Values from experiment

formula & method & resistivity [μΩ cm] \\
\hline
Pt (Fm-3m, fcc, 293 K) & experiment & 10.5 \\
Ni (commercial purity, 298 K) & experiment & 6.85 \\
NbSi2 (film, metal reacted on polysilicon) & experiment & 50 \\
Pd (film, electrodeposited from tetraamino nitrate bath, 273 K) & experiment & 10.7 \\
Ni (polycrystal, 99.87% purity, 1273 K) & experiment & 50 \\
Rb (solid at melting point, 312.6 K) & experiment & 14.2 \\
Pt (ideal resistivity, 250 K) & experiment & 8.7 \\
VN (cubic) & experiment & 85 \\
Pu (polycrystal, γ, average of several samples, low-temperature end of phase range) & experiment & 115 \\
Cu (commercial copper, 293 K) & experiment & 1.7241 \\
Au0.087Pd0.913 (15 wt% Au, 273 K) & experiment & 15.08 \\
SrCrO3 (film, perovskite, conductivity, p-type, x = 1 end member of Sr-doped LaCrO3) & experiment & 1390 \\